Researchers measured Pb (commercially pure) and found that its linear thermal expansion coefficient is 29.5 10⁻⁶/K. When U (α, along a, 298 to 573 K) is measured, the linear thermal expansion coefficient is 23 10⁻⁶/K. Researchers measured RbC60 (powder) and found that its linear thermal expansion coefficient is 21 10⁻⁶/K. Researchers measured TiO2 (P42/mnm, rutile) and found that its linear thermal expansion coefficient is 9 10⁻⁶/K. When Al2O3 (ceramic, 99.8% alumina, sintered, not fully dense, 73 to 298 K) is measured, the linear thermal expansion coefficient is 3.4 10⁻⁶/K. Researchers measured Cr5B3 (1300 to 2300 K) and found that its linear thermal expansion coefficient is 14.2 10⁻⁶/K. Researchers measured PbTe (powder, smoothed fit to measured a(T), 200 K) and found that its linear thermal expansion coefficient is 19.1 10⁻⁶/K. When Ta (bcc) is measured, the linear thermal expansion coefficient is 6.3 10⁻⁶/K. When ZnS (α, hexagonal) is measured, the linear thermal expansion coefficient is 5.94 10⁻⁶/K. When LiLuF4 (along a, 300 K) is measured, the linear thermal expansion coefficient is 13.6 10⁻⁶/K. When Cu (mean from 0 °C, 273.15 to 873.15 K) is measured, the linear thermal expansion coefficient is 18.48 10⁻⁶/K. When Cu (298 K) is measured, the linear thermal expansion coefficient is 16.7 10⁻⁶/K.